Y2Si2O7 (yttrialite α) | measured | unit cell a = 6.584 Å, b = 6.643 Å, c = 12.39 Å
Cs2MnF5(H2O) (298 K) | measured | unit cell b = 8.686 Å
Ge2Se6(N2H5)4 (tetragonal) | measured | unit cell a = 12.708 Å, c = 21.955 Å
Po (Pm-3m, simple cubic, 298 K) | measured | unit cell a = 3.34 Å
Nd (Im-3m, β (bcc)) | measured | unit cell a = 4.13 Å
ZrO2 (tetragonal) | measured | unit cell a = 5.085 Å, c = 5.166 Å
UGaRh (P-62m, Fe2P type) | measured | unit cell a = 7.002 Å
Th0.30Y0.26WO4 (cubic) | measured | unit cell a = 7.085 Å
Ba3ZnTa2O9 (ceramic, sintered 1550 C, 2 h) | measured | unit cell a = 5.787 Å, c = 7.088 Å
Ca8BiNa(PO4)6F2 (P63/m, apatite) | measured | unit cell a = 9.396 Å, c = 6.914 Å
CuI | measured | unit cell a = 6.088 Å
SbF3 | measured | unit cell a = 7.241 Å, b = 7.456 Å, c = 4.94 Å
Si (Fd-3m, precipitate in Al alloy) | measured | unit cell a = 5.431 Å
NbC0.86 (Fm-3m, B1 (NaCl type)) | measured | unit cell a = 4.461 Å
Sm (R-3m, Sm type, rhombohedral (hexagonal axes)) | measured | unit cell a = 3.621 Å, c = 26.25 Å
Mg4Al2(OH)12(CO3)(H2O)3 (P6322, quintinite-2H) | measured | unit cell a = 10.571 Å, c = 15.139 Å
InAsO4(H2O)2 (orthorhombic, axis setting with b < c < a) | measured | unit cell b = 9.1 Å
TlSr2CuO5 (O5-delta) | measured | unit cell a = 3.661 Å, b = 3.793 Å, c = 8.99 Å
Ca(OH)2 (P-3m1, portlandite (CdI2 type), 299 K) | measured | unit cell a = 3.593 Å, c = 4.909 Å
EuO (Fm-3m, film, rock-salt, 50 nm film on SrO-buffered SrTiO3, along surface normal, 298 K) | measured | unit cell a = 5.16 Å
Bi2Sr2Ca2Cu3O10 (film, n=3 (2223), c-axis oriented MBE film, nominal composition, oxygen content not determined) | measured | unit cell c = 37.1 Å
La2Ni5C3 (P4/mbm) | measured | unit cell a = 8.331 Å, c = 4.028 Å
HgBa2Ca2Cu3O8.37 (Hg-1223, tetragonal, optimum oxygen doping) | measured | unit cell a = 3.85 Å
Cs2LiAlF6 (2L elpasolite, Cs2LiGaF6 type) | measured | unit cell c = 4.99 Å